Experimental results

composition & method & ferroelectric Curie temperature [°C] \\
\hline
BiMnO3 & experiment & 476.85 \\
PrBi4Ti3FeO15 (layer-structure oxide, ferroelectricity marked uncertain) & experiment & 740 \\
K0.5Na0.5NbO3 (ceramic, perovskite, cubic to tetragonal transition, at 10 kHz) & experiment & 421 \\
BaTiO3 (ceramic, La-doped, approximate) & experiment & 125 \\
Pb(Ti0.48Zr0.52)O3 (ceramic) & experiment & 386 \\
Ba2NaNb5O15 (P4bm, tetragonal tungsten bronze) & experiment & 560 \\
Pb0.8Sn0.2Ti0.95Mn0.05O3 (ceramic, nominal starting composition, approximate value) & experiment & 470 \\
Ba0.95Ca0.05Ti0.95Zr0.01Sn0.04O3 (ceramic, perovskite) & experiment & 88 \\